Experimental results

Experiment gives MgSO4(H2O)7 (shortest metal-oxygen distance in octahedron, for Mg-O) a bond length of 2.05 Å.
Experiment gives Sc2Fe3Si5 (P4/mnc, Sc2Fe3Si5 type, for Fe-Fe) a bond length of 2.64 Å.
Experiment gives Bi(OH)SeO4(H2O) (mean over 5 or 6 nearest O, for Bi-O) a bond length of 2.4 Å.
Experiment gives LaMnO3 (orthorhombically distorted perovskite, middle of three Jahn-Teller-split distances, for Mn-O) a bond length of 1.96 Å.
Experiment gives Zn4O(BO2)6 (powder, boralite (sodalite type), framework oxygen, for Zn-O) a bond length of 1.957 Å.
Experiment gives TlCl (Pm-3m, CsCl type, for Tl-Cl) a bond length of 3.325 Å.
Experiment gives LaAlO3 (perovskite, for Al-O) a bond length of 1.89 Å.
Experiments find that Y2Mo2O7 (Fd-3m, pyrochlore, longer Y-O1 pair, average structure, for Y-O, 300 K) has a bond length of 2.455 Å.
Experiment gives Sr(AgI2)2(H2O)8 (in AgI2 chain, for Ag-I) a bond length of 2.879 Å.
Experiments find that ZnP2 (red tetragonal, tP24, for P-P) has a bond length of 2.16 Å.
Experiments find that Sr (for Sr-Sr) has a bond length of 4.303 Å.
Experiment gives PuO (Fm-3m, NaCl type (B1), for Pu-O) a bond length of 2.48 Å.